Values from experiment

Q: What unit cell has been measured for BaCe0.7Zr0.1Y0.2O3 (ceramic, orthorhombic perovskite, oxygen-deficient, O3-delta)?
A: a = 8.86 Å, b = 6.16 Å, c = 6.16 Å.